By experiment, one obtains for Mg (hcp) a Poisson's ratio of 0.29. By experiment, one obtains for SiC (ceramic, α (4H reflection used), hot isostatically pressed, ground lengthwise, from 4H (2 0 10) reflection) a Poisson's ratio of 0.15. By experiment, one obtains for Al72Pd19.5Mn8.5 (icosahedral quasicrystal) a Poisson's ratio of 0.26. By experiment, one obtains for Sn (β) a Poisson's ratio of 0.33. By experiment, one obtains for Y3Al5O12 (Nd-doped) a Poisson's ratio of 0.25. By experiment, one obtains for Ti2AlC a Poisson's ratio of 0.2. By experiment, one obtains for Al (typical engineering value) a Poisson's ratio of 0.33. By experiment, one obtains for Nb (bcc) a Poisson's ratio of 0.4. Measurements on NaCl (Fm-3m, rock salt, Hill average of measured single-crystal constants, 295 K) yield a Poisson's ratio of 0.26. Measurements on Cu (isotropic solid, 298 K) yield a Poisson's ratio of 0.33. By experiment, one obtains for Cr (Im-3m, A2 (bcc), 323 K) a Poisson's ratio of 0.24. Measurements on Tm2O3 (Ia-3, polycrystal, Mn2O3 type, 96% dense, 293 K) yield a Poisson's ratio of 0.29. By experiment, one obtains for Y3Al5O12 (Nd-doped laser crystal) a Poisson's ratio of 0.25. Measurements on Zn (P63/mmc, polycrystal, hcp) yield a Poisson's ratio of 0.26. Measurements on SiC (ceramic, alpha, sintered, nearly fully dense, B and C sintering aids, 298 K) yield a Poisson's ratio of 0.14. Measurements on Ag (-S12/S11, from single-crystal elastic constants, along [100], 298 K) yield a Poisson's ratio of 0.43. By experiment, one obtains for Ti (673 K) a Poisson's ratio of 0.34. Measurements on Y3Al5O12 (ceramic) yield a Poisson's ratio of 0.23. Measurements on SrTiO3 yield a Poisson's ratio of 0.24. By experiment, one obtains for TiN (FCC) a Poisson's ratio of 0.19. By experiment, one obtains for Al2O3 (R-3c, α-Al2O3, Hill average of single-crystal constants, 300 K) a Poisson's ratio of 0.23. Measurements on C (Fd-3m, diamond, natural) yield a Poisson's ratio of 0.07. By experiment, one obtains for Pb (annealed, 298 K) a Poisson's ratio of 0.45. Measurements on Au (fcc, tension along [111], derived from measured elastic constants, along [111], 298 K) yield a Poisson's ratio of 0.39.